Laboratory data

- Ti (hexagonal): Debye temperature (lab-measured) 400 K
- InAs: Debye temperature (lab-measured) 262 K
- Pb (mean value fitted over the temperature range, calorimetric, 14 to 573 K): Debye temperature (lab-measured) 88 K
- Ca (at T about half the Debye temperature, calorimetric): Debye temperature (lab-measured) 230 K
- Cu (chosen to fit specific heat at 100-300 K, calorimetric, 100 to 300 K): Debye temperature (lab-measured) 310 K
- Na (from Bloch-Gruneisen description of resistivity, resistivity): Debye temperature (lab-measured) 202 K
- Cu: Debye temperature (lab-measured) 313 K
- Nb0.75V0.25 (calorimetric): Debye temperature (lab-measured) 278 K